Experiments find that Fe2SiO4 (fayalite (olivine), average over six-coordinate M2 site, for Fe-O) has a bond length of 2.2 Å.

Experiments find that CaPd3O4 (Pm-3n, powder, NaxPt3O4 type, for Ca-O) has a bond length of 2.5 Å.

Experiment gives Lu5Pd4Ge8 (P21/m, Tm5Pd4Ge8 type, Ge-Ge dumbbells, for Ge-Ge) a bond length of 2.5 Å.

Experiments find that Cu2Ca2Si3O10(H2O)2 (kinoite, Cu(2) site, to O, square-planar bond, for Cu-O) has a bond length of 2 Å.